{"formula": "Na2Mg2Si6O15 (at 589 nm, least principal value)", "source": "measured", "refractive index": 1.5}